Laboratory data

According to lab measurements, Co0.785Ti0.215 (polycrystal, Co3Ti, for Co, 1074 to 1323 K) has an activation energy of diffusion of 203 kJ/mol. In the laboratory, Ti (high-energy term of two listed, for Cr, 1223 to 1873 K) shows an activation energy of diffusion of 255.4 kJ/mol. In the laboratory, Ni (for Cu) shows an activation energy of diffusion of 255 kJ/mol. According to lab measurements, Fe0.9V0.1 (α, chemical diffusion, for V, 1223 to 1523 K) has an activation energy of diffusion of 224.2 kJ/mol.